{"formula": "RbFeF3 (Pm-3m, cubic perovskite, approximate)", "source": "measured", "Néel temperature [K]": 102}
{"formula": "UHg2", "source": "measured", "Néel temperature [K]": 70}
{"formula": "FeSiO3 (pyroxene)", "source": "measured", "Néel temperature [K]": 40}
{"formula": "UCu2Ge2 (I4/mmm, ThCr2Si2 type, transition from ferromagnetic to antiferromagnetic)", "source": "measured", "Néel temperature [K]": 25}
{"formula": "HoFeO3 (perovskite, Fe sublattice ordering, slightly canted)", "source": "measured", "Néel temperature [K]": 643}
{"formula": "KMnF3", "source": "measured", "Néel temperature [K]": 87}
{"formula": "NdMg3 (Fm-3m, BiF3 type, upper of two magnetic transitions)", "source": "measured", "Néel temperature [K]": 6.8}
{"formula": "YbFeO3 (perovskite, Fe sublattice ordering, slightly canted)", "source": "measured", "Néel temperature [K]": 632}
{"formula": "NH4FeF3", "source": "measured", "Néel temperature [K]": 98}
{"formula": "TbCoSn", "source": "measured", "Néel temperature [K]": 20.5}
{"formula": "La2CuO4 (annealed in N2, ultrasound sample)", "source": "measured", "Néel temperature [K]": 305}
{"formula": "Pr0.75Dy0.25Ni2B2C", "source": "measured", "Néel temperature [K]": 4.5}